Experimental results

VO2 (load 0.29 N, 278 K) by measurement -> microindentation hardness 8.56 GPa
ZrC (293 K) by measurement -> microindentation hardness 29 GPa